Values from experiment

compound & method & piezoelectric coefficient d33 [pC/N] \\
\hline
Bi0.7035Ba0.33Fe0.6499Ga0.0201Ti0.33O3 & experiment & 402 \\
LiGaO2 (orthorhombic) & experiment & 8.6 \\
Ba0.917Ca0.083TiO3 (ceramic, tetragonal perovskite, poled) & experiment & 149 \\
PbIn0.14Mg0.1333Nb0.4067Ti0.32O3 (ceramic, <001> textured 97%, contains 5% BaTiO3 templates) & experiment & 927 \\
LiTaO3 & experiment & 8.6 \\
SrBi4Ti4O15 (ceramic, poled ceramic) & experiment & 15 \\
GaN (converse effect, printed in pm/V) & experiment & 3.7 \\
Na0.891K0.009Ba0.1Nb0.9Ti0.1O3 (ceramic) & experiment & 120 \\
K0.5Na0.5NbO3 (ceramic, hot pressed, 298 K) & experiment & 127 \\
SbSI (292 K) & experiment & 4000 \\
Bi0.4224Na0.4224Ba0.1152Ag0.036Li0.004Ti0.96Nb0.04O3 (ceramic, pseudocubic perovskite, poled ceramic, over 95% dense, approximate value) & experiment & 9 \\
Bi0.625Sr0.375Fe0.625Ti0.375O3 (ceramic) & experiment & 69 \\
BaTiO3 ([111]-poled, engineered domains, neutral walls, domain size 6 um, along [111]) & experiment & 331 \\
BaTi0.89Sn0.11O3 (ceramic) & experiment & 1120 \\
K0.5Na0.5NbO3 (ceramic, hot-pressed) & experiment & 160 \\
CdS (hexagonal, class 6mm) & experiment & 10 \\
Mg3B7O13Cl (boracite, sign convention uncertain) & experiment & 0.6 \\
(Na0.5K0.5)0.97La0.01Nb0.95Ta0.05O3 (ceramic, perovskite) & experiment & 119 \\
Ba0.95Ca0.05Ti0.93Zr0.07O3 (ceramic) & experiment & 387 \\
Sr2Bi4Ti5O18 (ceramic, five-layered Aurivillius, sintered at 1100 C, 645 nm average grain size) & experiment & 22 \\
Pb(Zn0.3067Nb0.6133Ti0.08)O3 (poled along [111], along [111], 298 K) & experiment & 84 \\
Pb0.9Ba0.1Zn0.3Nb0.6Ti0.1O3 (ceramic) & experiment & 290 \\